Reported measurements

composition	cohesive energy (measured) [kJ/mol]
Cu (sublimation enthalpy at 298 K, 298 K)	341.2
Pt (enthalpy of atomisation at 298 K, not 0 K, 298 K)	565.7
Eu (bcc, atomization enthalpy at 298.15 K, not 0 K, 298.15 K)	175
Co (enthalpy of atomization at 298.15 K, 298.15 K)	424.7
Ac (heat of atomisation)	406
Ne (solid)	2.1
Tm	233
Mg (standard enthalpy of atomisation, 298 K)	147
Se (atomisation enthalpy)	227.07
Y (standard sublimation enthalpy, 298 K)	424.7
Mg (sublimation enthalpy at 298.15 K, 298 K)	144
Er (P63/mmc, hcp)	322.38
Sr (sublimation enthalpy)	165
Bi2S3 (standard enthalpy of atomisation, 298 K)	1393.7
Na (enthalpy of sublimation, not 0 K energy)	107
Mn (cubic, atomisation enthalpy at 298 K, 298 K)	279.2
Al (enthalpy of atomization)	326.4
In (enthalpy of atomization at 298 K, from standard state, 298 K)	243
Dy (heat of atomisation)	290
U (enthalpy of atomisation at 298.15 K, 298.15 K)	535.6
Co (enthalpy of sublimation to gaseous atoms)	425
Yb (atomisation enthalpy at 298 K, 298 K)	152
Cd (enthalpy of atomization at 298 K, 298 K)	111
Si (atomisation enthalpy at 298 K, 298 K)	439